Bi6Cu2Se3BrO6 (polycrystal, elastic) | experimental | Debye temperature 233 K
Ag (computed from measured sound speeds, elastic) | experimental | Debye temperature 210 K
Ba8Ag5Si41 (type-I clathrate) | experimental | Debye temperature 290 K
Ba (limit T to 0 K, calorimetric) | experimental | Debye temperature 111 K
Rh (from heat capacity near T = half theta, calorimetric) | experimental | Debye temperature 350 K
YNi2B2C (elastic, 300 K) | experimental | Debye temperature 525 K
Si (from T^3 range at low temperature, calorimetric) | experimental | Debye temperature 640 K
Al2O3 (calorimetric) | experimental | Debye temperature 930 K
SnTe (effective value for the Sn atom, from temperature dependence of 119Sn resonance, for Sn) | experimental | Debye temperature 132 K
Nb3Ge (amorphous, 0 K limit, calorimetric) | experimental | Debye temperature 222 K
PrNi5 (calorimetric) | experimental | Debye temperature 334 K
La1.8Ba0.2CuO4 (nominal O4, calorimetric) | experimental | Debye temperature 394 K
Kr (solid, low-temperature limit, approximate) | experimental | Debye temperature 72 K
Rh0.17Cu0.83 (calorimetric) | experimental | Debye temperature 342 K
Zn (from Mössbauer recoilless fraction, in the basal plane) | experimental | Debye temperature 242 K
PbSe (rock salt, 300 K) | experimental | Debye temperature 160 K
TiO2 (P42/mnm, rutile, calorimetric, 295 K) | experimental | Debye temperature 778 K
Zn (average over temperature range, calorimetric) | experimental | Debye temperature 240 K
Ni (Fm-3m, fcc, calorimetric, 293 K) | experimental | Debye temperature 390 K
WSi2 | experimental | Debye temperature 715 K
Hg (α, trigonal) | experimental | Debye temperature 90 K
Li2Pd3B (P4332, cubic P4_332, calorimetric) | experimental | Debye temperature 221 K
Pb | experimental | Debye temperature 85 K
Ba8In16Ge30 (type-I clathrate, diffraction) | experimental | Debye temperature 203 K